Laboratory data

MnRh2O4 (Fd-3m, spinel) was studied experimentally, and its Curie-Weiss temperature equals -25 K.

As measured, Li0.6CoO2 (Curie-Weiss fit with constant term; weak Curie term, possibly impurity) is found to have a Curie-Weiss temperature of -3.78 K.

As measured, C6Eu (stage-1 graphite intercalation compound, uncertainty 5 K, along c) is found to have a Curie-Weiss temperature of 3 K.

As measured, Ce3Al11 (La3Al11 type) is found to have a Curie-Weiss temperature of -25 K.

As measured, (Pd0.67Ag0.33)0.99Fe0.01 is found to have a Curie-Weiss temperature of 8.5 K.

Zn0.4Mn2.6O4 was studied experimentally, and its Curie-Weiss temperature equals -650 K.

GdCo3B2 was studied experimentally, and its Curie-Weiss temperature equals 59 K.

As measured, CrCl3 is found to have a Curie-Weiss temperature of 44.2 K.

Ni3V2O8 (Cmce, kagomé staircase) was studied experimentally, and its Curie-Weiss temperature equals -30 K.

As measured, Fe3P is found to have a Curie-Weiss temperature of 781 K.

RbFeF3 (Pm-3m, cubic) was studied experimentally, and its Curie-Weiss temperature equals -88 K.

CuCl2(H2O)2 (orthorhombic) was studied experimentally, and its Curie-Weiss temperature equals -4.5 K.

CoF2 was studied experimentally, and its Curie-Weiss temperature equals -50 K.

As measured, Ti5O9 (Curie-Weiss fit with temperature-independent term, above the transition up to 500 K) is found to have a Curie-Weiss temperature of 46.86 K.

GdSi2 (distorted α-ThSi2 type) was studied experimentally, and its Curie-Weiss temperature equals -58 K.

Yb2O3 was studied experimentally, and its Curie-Weiss temperature equals -68 K.